[experimental] Pb (5d5/2, for Pb): core-level binding energy = 17.7 eV
[experimental] La0.5Sr0.5Fe0.8Ga0.2O3 (film, Sr 3d5/2, lowest-energy component from curve fit, oxygen-deficient (3-delta), for Sr): core-level binding energy = 131.8 eV
[experimental] TiO2 (film, Ti 2p, laser-formed surface oxide on Ni/Ti multilayer, for Ti): core-level binding energy = 459.2 eV
[experimental] SiN0.36 (amorphous, film, Si 2p peak maximum, hydrogenated film, referenced to Ar 2p3/2 set at 242 eV, for Si): core-level binding energy = 99.6 eV
[experimental] Ta (3d5/2, for Ta): core-level binding energy = 1732 eV
[experimental] Cs (4p3/2, for Cs): core-level binding energy = 162 eV
[experimental] SiO2 (O 1s, for O): core-level binding energy = 533 eV
[experimental] Si (Si 2p3/2, p-type substrate under native oxide, for Si): core-level binding energy = 99.67 eV
[experimental] Dy (4s, for Dy): core-level binding energy = 416 eV
[experimental] Gd(IO3)3 (4d5/2, for Gd): core-level binding energy = 146.6 eV
[experimental] Os (M3 (3p3/2), for Os): core-level binding energy = 2458 eV
[experimental] CuInSe2 (film, 3d5/2, for In): core-level binding energy = 444.5 eV
[experimental] TiO2 (O 1s, hydrogen-treated nanorod array, for O): core-level binding energy = 530 eV
[experimental] LaF3 (1s, for F): core-level binding energy = 684.3 eV
[experimental] In (3p1/2, for In): core-level binding energy = 703 eV
[experimental] SiO2 (amorphous, film, O 1s, thermal oxide layer on Si(100), for O): core-level binding energy = 532.8 eV
[experimental] BaTiO3 (4d5/2, O 1s set at 531.0 eV, for Ba): core-level binding energy = 89.8 eV
[experimental] Cr (3s, relative to Fermi level, for Cr): core-level binding energy = 74.1 eV
[experimental] CsPbBr3 (film, 3d3/2, for Cs): core-level binding energy = 738.4 eV
[experimental] ZrSi2 (Zr 3d, for Zr): core-level binding energy = 179 eV
[experimental] Mo (L3 edge (2p3/2), for Mo): core-level binding energy = 2520.2 eV
[experimental] Dy (3d5/2, for Dy): core-level binding energy = 1295 eV
[experimental] Y0.80Ca0.20MnO3 (2p3/2, C 1s at 284.8 eV, for Mn): core-level binding energy = 642 eV
[experimental] Fe (film, 2p3/2, C 1s reference at 284.5 eV, for Fe): core-level binding energy = 707 eV